| formula | unit cell, experimental |
|---|---|
| KNb4O6 (P4/mmm) | a = 4.139 Å, c = 8.254 Å |
| NaLiTi3O7 (orthorhombic Fmmm) | a = 16.485 Å, b = 5.738 Å, c = 11.221 Å |
| PuSi2 (P6/mmm, β, AlB2 type) | a = 3.884 Å, c = 4.082 Å |
| Fe (Fm-3m, γ (fcc), high-temperature phase) | a = 3.64 Å |
| MoC0.5 (β) | a = 2.995 Å, c = 4.73 Å |
| Tb0.5La0.5Sc3(BO3)4 (R32, huntite) | a = 9.803 Å, c = 7.96 Å |
| Re (P63/mmc, hcp, 298 K) | a = 2.76 Å, c = 4.46 Å |
| Mn2Ga (I4/mmm, film, D0_22, on MgO (001), grown at 500 C) | c = 7.21 Å |
| K2Mg(CO3)2(H2O)4 (baylissite) | a = 12.37 Å, b = 6.24 Å, c = 6.86 Å |
| ZnSe (hexagonal) | a = 4 Å, c = 6.54 Å |
| NaMg3Al6B3Si6O27(OH)4 (dravite (tourmaline type)) | a = 15.942 Å, c = 7.224 Å |
| V5O9 (298 K) | a = 5.472 Å, b = 7.003 Å, c = 8.727 Å |
| Re0.7Ta0.3 (I-43m, chi, α-Mn type (A12), composition approximate) | a = 9.711 Å |
| Ca3Si2O7 (powder, doped with 0.015 Eu2+, 298 K) | a = 10.578 Å, b = 8.903 Å, c = 7.874 Å |
| CeOs4P12 (Im-3, skutterudite) | a = 8.075 Å |
| Na8Al8Si16O48(H2O)24 (P63/mmc, gmelinite) | a = 13.75 Å, c = 10.05 Å |
| FeS2 (Pa-3, pyrite, natural crystal, trace As) | a = 5.423 Å |
| Pr1.11Fe4B4 (rare-earth sublattice subcell of composite structure, 298 K) | c = 3.529 Å |
| ZnSiP2 (I-42d, chalcopyrite) | a = 5.398 Å |
| DyFeB4 (YCrB4 type, 298 K) | a = 5.885 Å, b = 11.38 Å, c = 3.403 Å |
| ZrO2 (P42/nmc, tetragonal, along c, 298 K) | c = 5.177 Å |
| W0.70Cr0.30 (Im-3m, polycrystal, bcc, solid-solution matrix of sintered alloy, composition inferred from lattice constant, 298 K) | a = 3.092 Å |
| Ba2YCu3O6.7 (115 K) | a = 3.822 Å, b = 3.88 Å, c = 11.719 Å |
| YbAl2 (Fd-3m, Cu2Mg type) | a = 7.877 Å |
| TiOSO4(H2O) (orthorhombic) | a = 9.788 Å, b = 5.12 Å, c = 8.598 Å |
| Gd2TiO5 | a = 10.479 Å, b = 3.755 Å, c = 11.328 Å |
| FeCo (simple cubic) | a = 2.85 Å |
| Ba6CuIr4O15 (R32) | a = 10.12 Å, c = 13.41 Å |
| Gd2Zr2O7 (Fm-3m, cubic) | a = 5.26 Å |
| MnFe2O4 (Fd-3m, spinel) | a = 8.457 Å |
| Gd0.5Er0.5Cr0.8Mn0.2O3 (ceramic, orthorhombic perovskite, 298 K) | a = 5.553 Å, b = 7.544 Å, c = 5.272 Å |
| (Cr0.922W0.064Co0.011Ni0.003)2B (I4/mcm, M2B, tetragonal, precipitate in superalloy, typical composition) | a = 5.2 Å, c = 4.33 Å |